Reported measurements

- Nd (Im-3m, bcc): melting point (experimental) 1020 °C
- Se (trigonal): melting point (experimental) 221 °C
- AlI3: melting point (experimental) 185 °C
- Ca2Al2SiO7 (gehlenite, congruent): melting point (experimental) 1580 °C
- LuAlO3 (Ce-doped): melting point (experimental) 1960 °C
- Al6Si2O13 (mullite, incongruent, to Al2O3 and liquid): melting point (experimental) 1810 °C
- Cd2B2S5 (incongruent): melting point (experimental) 1060 °C
- LaAg3: melting point (experimental) 990 °C
- SrBi2B4O10 (polycrystal, first of two melting endotherms): melting point (experimental) 790 °C
- Er (hcp): melting point (experimental) 1530 °C
- WC (β, incongruent (peritectic)): melting point (experimental) 2780 °C
- TaBr5: melting point (experimental) 263 °C